Values from experiment

Measurements on KNbO3 (at 633 nm, unclamped) yield a Pockels coefficient of 63.3 pm/V.
By experiment, one obtains for BaTiO3 (at 546 nm, tetragonal, r42, clamped) a Pockels coefficient of 820 pm/V.